Laboratory data

Researchers measured Zn4Si2O7(OH)2(H2O) (at 589 nm, hemimorphite, mean index) and found that its refractive index is 1.62.